[measured] Si0.7Ge0.3 (p-type, doped thermoelectric alloy, 600 K): thermal conductivity = 4.57 W/(m K)
[measured] Ni (373 K): thermal conductivity = 82.9 W/(m K)
[measured] NaAlSi3O8 (albite, average of literature measurements, mostly 20-35 C, 298 K): thermal conductivity = 2.2 W/(m K)
[measured] VB2 (hexagonal): thermal conductivity = 42 W/(m K)
[measured] Mn (nominally 99% pure, 150 K): thermal conductivity = 6.65 W/(m K)
[measured] Sn17Zn7P22Br8 (298 K): thermal conductivity = 1.6 W/(m K)
[measured] Si (125 K): thermal conductivity = 598.6 W/(m K)
[measured] Si (900 K): thermal conductivity = 36 W/(m K)
[measured] YBa2Cu3O7 (ceramic, sintered, 110 K): thermal conductivity = 5 W/(m K)
[measured] BN (P63/mmc, hexagonal, pyrolytic BN, along c, 1073 K): thermal conductivity = 2.9 W/(m K)
[measured] Si3N4 (ceramic, technical ceramic, density 3.2 g/cm3, 298 K): thermal conductivity = 25 W/(m K)
[measured] GdB6 (cubic): thermal conductivity = 20.4 W/(m K)
[measured] CaCO3 (R-3c, calcite, in the basal plane, 673 K): thermal conductivity = 2.05 W/(m K)
[measured] C (amorphous, 1000 K): thermal conductivity = 2.53 W/(m K)
[measured] Zr (P63/mmc, alpha, hcp, 298 K): thermal conductivity = 20.9 W/(m K)
[measured] Os (100 K): thermal conductivity = 115 W/(m K)
[measured] Pb (chemical lead, commercial purity, 298 K): thermal conductivity = 35 W/(m K)
[measured] Pt (moderate temperatures, up to 400 F): thermal conductivity = 71 W/(m K)
[measured] TiS2 (polycrystal, lattice part, in-plane direction of sintered sample, in the basal plane, 700 K): thermal conductivity = 2.36 W/(m K)
[measured] ZrC (ceramic, hot-pressed or sintered, 298 K): thermal conductivity = 20.6 W/(m K)
[measured] Cu (291 K): thermal conductivity = 392 W/(m K)
[measured] CdTe (F-43m, sphalerite, 300 K): thermal conductivity = 5.85 W/(m K)
[measured] Cd: thermal conductivity = 113 W/(m K)
[measured] GaAs (cubic, 500 K): thermal conductivity = 27 W/(m K)